Laboratory data

Measurements on GaP (at 560 nm, r41) yield a Pockels coefficient of 1.07 pm/V.
By experiment, one obtains for CuBr (r41) a Pockels coefficient of -2.5 pm/V.
Measurements on CdS (at 1150 nm, hexagonal 6mm, r13) yield a Pockels coefficient of 3.1 pm/V.
By experiment, one obtains for BaTiO3 (at 632.8 nm, 4mm, r33, unclamped) a Pockels coefficient of 105 pm/V.
By experiment, one obtains for LiNbO3 (at 633 nm, r22, unclamped, absolute value, congruent, 2.5 mol% ZrO2, 298 K) a Pockels coefficient of 6.1 pm/V.
Measurements on LiTaO3 (r51, clamped) yield a Pockels coefficient of 20 pm/V.
By experiment, one obtains for GaAs (at 10600 nm, linear coefficient) a Pockels coefficient of 1.51 pm/V.
By experiment, one obtains for KH2PO4 (r63, at 10 MHz, average of three samples) a Pockels coefficient of 8.8 pm/V.
Measurements on AgGaS2 (at 633 nm, tetragonal (-42m), r41) yield a Pockels coefficient of 4 pm/V.
Measurements on KH2PO4 (at 546 nm, tetragonal (-42m), r41) yield a Pockels coefficient of 8.77 pm/V.
By experiment, one obtains for ZnSe (at 633 nm, r41, low frequency, unclamped) a Pockels coefficient of 2 pm/V.
Measurements on CdTe (at 3390 nm, r41, unclamped, magnitude only) yield a Pockels coefficient of 6.8 pm/V.
By experiment, one obtains for LiNbO3 (at 633 nm, r42, high frequency (50-86 MHz), magnitude, least accurate) a Pockels coefficient of 28 pm/V.
By experiment, one obtains for BaTiO3 (at 633 nm, r33, unclamped, absolute value, ferroelectric 4mm phase) a Pockels coefficient of 103 pm/V.
By experiment, one obtains for KH2PO4 (at 656 nm, r63, unclamped) a Pockels coefficient of -10.5 pm/V.
By experiment, one obtains for KIO3 (at 500 nm, triclinic, r62) a Pockels coefficient of 90 pm/V.